## Si (radiation-induced; attribution solely to this defect questioned, for oxygen-vacancy complex (A center))
Experimental results
defect level below the conduction band: 0.17 eV

## ZnO (acceptor, on Zn site, for Ag)
Experimental results
defect level below the conduction band: 0.23 eV

## Si (donor, 0/+, interstitial, for Mn)
Experimental results
defect level below the conduction band: 0.42 eV

## GaN (donor, n-type, 0.7-1 MeV electron irradiated, for N vacancy)
Experimental results
defect level below the conduction band: 0.06 eV

## GaAs (double donor, first level, approximate, for As antisite (EL2))
Experimental results
defect level below the conduction band: 0.75 eV

## Si (Fd-3m, diamond, shallow donor, for P)
Experimental results
defect level below the conduction band: 0.045 eV

## Si (donor, ion-implanted layer, for P)
Experimental results
defect level below the conduction band: 0.045 eV

## Si (acceptor, (-/0), for divacancy)
Experimental results
defect level below the conduction band: 0.42 eV

## Ge (double acceptor, -/2-, substitutional, enthalpy corrected for capture barrier, for Ti)
Experimental results
defect level below the conduction band: 0.2 eV

## CdSe (film, donor, at film surface, for Se vacancy)
Experimental results
defect level below the conduction band: 0.14 eV

## SiC (P63mc, 4H, donor, Si site, thermal activation energy, for V, 300 to 1000 K)
Experimental results
defect level below the conduction band: 1.6 eV

## Si (acceptor, substitutional B, interstitial Fe, for B-Fe pair)
Experimental results
defect level below the conduction band: 0.23 eV

## GaAs (donor, for Sn)
Experimental results
defect level below the conduction band: 0.0058 eV

## Si (donor, neutral charge state, for S pair)
Experimental results
defect level below the conduction band: 0.18 eV

## GaP (isoelectronic trap, for Mg-O complex)
Experimental results
defect level below the conduction band: 0.15 eV

## GaAs (donor, for O)
Experimental results
defect level below the conduction band: 0.17 eV